Values from experiment

Experiments find that Os (standard atomization enthalpy) has a cohesive energy of 782 kJ/mol.